{"formula": "CaCu3Ge4O12 (A-site-ordered perovskite)", "source": "measured", "magnetic order": "ferromagnetic"}
{"formula": "UPt3 (P63/mmc, MgCd3 type, highly reduced moment, superconducting below 0.5 K)", "source": "measured", "magnetic order": "antiferromagnetic"}